formula, source, hyperfine field [kOe]
"Fe16N2 (α'', one of three Fe subspectra, for Fe)", experimental, 314
"DyMn2 (Fd-3m, C15, for Mn, 1.4 K)", experimental, 70
"Y3Fe4.82Cu0.09Ge0.09O12 (polycrystal, garnet, Cu2+ on octahedral (16a) site, for Cu, 4.2 K)", experimental, 195
"EuFeO3 (at dilute 119Sn dopant on Fe site with six Fe neighbours, Sn-doped sample, for Sn)", experimental, 196
"Ho2Fe17N2.6 (6c site, for Fe, 85 K)", experimental, 375
"HgCr2S4 (Fd-3m, polycrystal, spinel, isotropic part, for Hg, 4.2 K)", experimental, 524
"Sm2Fe17N2.61 (powder, 6c site, for Fe, 85 K)", experimental, 416
"Fe2C (ε-carbide, hexagonal, first of three components, catalytically synthesized at 160 C, for Fe)", experimental, 237
"CrO2 (extrapolated to 0 K, for Cr, 0 K)", experimental, 152.3
"Eu3Fe5O12 (garnet, first of two Eu sites, for Eu, 4.2 K)", experimental, 636
"SrFeO3 (perovskite, Fe4+ site, low-temperature saturation value, approximate, for Fe)", experimental, 330
"FeCl2(H2O)4 (paramagnet in 40 kG external field, before pressure applied, for Fe, along b, 4.5 K)", experimental, 229.5
"Fe2.75Cr0.25O4 (Fd-3m, spinel, tetrahedral Fe3+, for Fe, 298 K)", experimental, 488
"Co (hcp, for Co, 0 K)", experimental, 228
"K2FeF5 (Pna21, for Fe)", experimental, 410
"Fe3C (Pnma, cementite, D0_11, site II, for Fe, 298 K)", experimental, 208